compound, source, magnetic order
"Fe (film, bcc, epitaxial on GaAs)", measured, ferromagnetic
NpAs2 (below 18 K; antiferromagnetic from 18 to 52 K), measured, ferromagnetic
"ErCoSi2 (Cmcm, CeNiSi2 type)", measured, antiferromagnetic
"Ho(Co0.2Ni0.8)2B2C (q = (0, 0, 1))", measured, antiferromagnetic